Measured properties

## Bi (293 K)
Lab-measured results
resistivity: 105 μΩ cm

## NiSi2 (film, UHV-evaporated Ni, annealed 800 C 30 min in UHV, 298 K)
Lab-measured results
resistivity: 47 μΩ cm

## Ti (P63/mmc, hcp (α), along c, 1000 K)
Lab-measured results
resistivity: 157.5 μΩ cm

## NpSn3 (maximum of resistivity curve, 175 K)
Lab-measured results
resistivity: 125 μΩ cm

## NbN (nitrided powder, 300 K)
Lab-measured results
resistivity: 60 μΩ cm

## W (bulk)
Lab-measured results
resistivity: 5.44 μΩ cm

## Na (polycrystal, 150 K)
Lab-measured results
resistivity: 2.03 μΩ cm

## Ni (electrical conductivity, 300 K)
Lab-measured results
resistivity: 6.67 μΩ cm

## Fe0.651Ni0.349 (36Ni-Fe wt%)
Lab-measured results
resistivity: 75 μΩ cm

## Rb (312.64 K)
Lab-measured results
resistivity: 14.21 μΩ cm

## Hf (373 K)
Lab-measured results
resistivity: 46.5 μΩ cm

## In (77 K)
Lab-measured results
resistivity: 1.6 μΩ cm

## Y2C3 (cubic)
Lab-measured results
resistivity: 350 μΩ cm

## As (electrical conductivity, 298 K)
Lab-measured results
resistivity: 34.5 μΩ cm

## Cu (ETP copper C11000)
Lab-measured results
resistivity: 1.7 μΩ cm

## Re (273 K)
Lab-measured results
resistivity: 18.9 μΩ cm